When C (Fd-3m, diamond, along [111]) is measured, the Young's modulus is 1190 GPa.
Researchers measured Si ((111) face, about 20 nm indentation depth) and found that its Young's modulus is 200 GPa.
When YB4 is measured, the Young's modulus is 350 GPa.
Researchers measured Al2O3 (bulk value) and found that its Young's modulus is 400 GPa.
When C (monolayer, graphene) is measured, the Young's modulus is 1000 GPa.
Researchers measured Ti and found that its Young's modulus is 102.2 GPa.
Researchers measured SiO2 (quartz, isotropic mean value for mineral) and found that its Young's modulus is 96.4 GPa.
Researchers measured SiC (ceramic, typical structural ceramic) and found that its Young's modulus is 350 GPa.
When Mg (hexagonal) is measured, the Young's modulus is 46.58 GPa.
Researchers measured W (hand-drawn wire, 0.03 mm) and found that its Young's modulus is 392.27 GPa.
Researchers measured Al2O3 (sapphire, crystal with (10-10) cleavage plane) and found that its Young's modulus is 400 GPa.
When W (wire) is measured, the Young's modulus is 407 GPa.
Researchers measured Al2O3 (ceramic, typical value, density 3.75 g/cm3, not fully dense) and found that its Young's modulus is 310 GPa.
Researchers measured InAs (along [001], 300 K) and found that its Young's modulus is 51.4 GPa.
When Cr2O3 (film, thermally grown oxide scale on 20-25-Nb steel, polished cross-section, 298 K) is measured, the Young's modulus is 273 GPa.
Researchers measured Al (polycrystal, commercial sheet) and found that its Young's modulus is 71 GPa.